Q: What Curie temperature has been measured for LaFe11.4Si1.6 (NaZn13 type)?
A: 209 K.

Task: give the experimental result for Th0.14U0.86Co2Si2 (I4/mmm, polycrystal, ThCr2Si2 type, Co moments order; U moments order antiferromagnetically at lower temperature).
Answer: Curie temperature 165 K